{"formula": "Fe (cubic)", "source": "experimental", "magnetic anisotropy constant [MJ/m³]": 0.06}
{"formula": "LaCo5 (hexagonal, uniaxial Ku, from extrapolated anisotropy field)", "source": "experimental", "magnetic anisotropy constant [MJ/m³]": 6.3}